Measured properties

Researchers measured Pd (heat of atomization) and found that its cohesive energy is 3.9 eV per atom.
Researchers measured I (standard enthalpy of atomization at 298 K, 298 K) and found that its cohesive energy is 1.1 eV per atom.
Researchers measured Pd (fcc) and found that its cohesive energy is 3.9 eV per atom.
Researchers measured Fe (sublimation energy) and found that its cohesive energy is 4.1 eV per atom.
When F (solid, 0 K) is measured, the cohesive energy is 0.84 eV per atom.
Researchers measured Tl (0 K) and found that its cohesive energy is 1.9 eV per atom.
Researchers measured Cu (0 K) and found that its cohesive energy is 3.5 eV per atom.
Researchers measured Ca (heat of sublimation) and found that its cohesive energy is 1.8 eV per atom.